Pb0.63Ca0.37ZrO3 (ceramic, microwave frequency) was studied experimentally, and its static permittivity equals 110.